Laboratory data

formula, source, density [g/cm³]
"TmBr3 (R-3, FeCl3 type)", experimental, 5.02
"As2S3 (orpiment, specific gravity of mineral)", experimental, 3.48
"SiC (β, whisker)", experimental, 3.2
SrI2, experimental, 4.41